According to lab measurements, FeOOH (Pnma, goethite, against metallic Fe, very high crystallinity, for Fe, 4 K) has an isomer shift of 0.49 mm/s.
In the laboratory, Ca1.2Ce0.5La0.2Al1.7Fe1.2Si3O12(OH) (epidote, relative to Fe; octahedral Fe3+, for Fe, 298 K) shows an isomer shift of 0.35 mm/s.
According to lab measurements, YBa2Cu2.95Fe0.05O7 (relative to bcc Fe; component D-1 (Cu1 site); oxygen-loaded at 723 K, oxygen content 7-x, for Fe, 298 K) has an isomer shift of 0.03 mm/s.
In the laboratory, SbF3 (relative to 121SnO2; centre shift, including second-order Doppler term, for Sb, 78 K) shows an isomer shift of -14.6 mm/s.